Experimental results

When Fe (Fm-3m, fcc, 1428 K) is measured, the elastic constant C11 is 154 GPa. Researchers measured Al2O3 (300 K) and found that its elastic constant C11 is 496 GPa. When Ba(NO2)2(H2O) (hexagonal) is measured, the elastic constant C11 is 54.2 GPa. Researchers measured Ta (Im-3m, bcc) and found that its elastic constant C11 is 264 GPa. Researchers measured CaCO3 (R-3c, calcite, 423 K) and found that its elastic constant C11 is 140.19 GPa. Researchers measured Li (cubic, 298 K) and found that its elastic constant C11 is 13.5 GPa. Researchers measured Sn (white, 288 K) and found that its elastic constant C11 is 75.29 GPa. Researchers measured SrTiO3 (cubic) and found that its elastic constant C11 is 318.1 GPa. Researchers measured HIO3 (293 K) and found that its elastic constant C11 is 30.3 GPa. When Gd (P63/mmc, hcp, 298 K) is measured, the elastic constant C11 is 67.8 GPa. When Mo0.731Re0.269 (Im-3m, bcc, 300 K) is measured, the elastic constant C11 is 460.7 GPa. When U (alpha, 293 K) is measured, the elastic constant C11 is 214.86 GPa. Researchers measured PbMg0.2367Nb0.4733Ti0.29O3 ([001] poled, constant field) and found that its elastic constant C11 is 124 GPa. Researchers measured UO2 (cubic, 298 K) and found that its elastic constant C11 is 396 GPa. Researchers measured MgO and found that its elastic constant C11 is 296.6 GPa. Researchers measured Ti0.27V0.73 (β (bcc)) and found that its elastic constant C11 is 192.27 GPa. When Fe (200 K) is measured, the elastic constant C11 is 236.8 GPa. Researchers measured KCl (298 K) and found that its elastic constant C11 is 40.69 GPa. When MgO(Al2O3)2.61 (spinel) is measured, the elastic constant C11 is 299 GPa. Researchers measured ZnS (cubic, 193 K) and found that its elastic constant C11 is 104.6 GPa. When NaCl (cubic, adiabatic, 298 K) is measured, the elastic constant C11 is 49.1 GPa. When As (R-3m, α-As) is measured, the elastic constant C11 is 123.6 GPa. Researchers measured FeSiO3 (ferrosilite, orthorhombic pyroxene, 298 K) and found that its elastic constant C11 is 198 GPa. Researchers measured SiO2 (amorphous, vitreous silica, GE151 vitreous silica) and found that its elastic constant C11 is 77.4 GPa. When Au (Fm-3m, fcc, 298 K) is measured, the elastic constant C11 is 192.9 GPa. When (NH4)2SO4 (293 K) is measured, the elastic constant C11 is 36.07 GPa. Researchers measured CdF2 (Fm-3m, fluorite, 300 K) and found that its elastic constant C11 is 182.7 GPa. When NaCl is measured, the elastic constant C11 is 50 GPa. Researchers measured ZnSe (cubic, 300 K) and found that its elastic constant C11 is 89.5 GPa. Researchers measured Al (300 K) and found that its elastic constant C11 is 106.43 GPa. Researchers measured Y3Ga5O12 and found that its elastic constant C11 is 287 GPa. When CaF2 (293 K) is measured, the elastic constant C11 is 165 GPa.